compound & method & reflectance [%] \\
\hline
Co0.54Al0.46 (Pm-3m, at 290 nm, CsCl structure, polished and annealed, hemispherical collection, 298 K) & experiment & 34.8 \\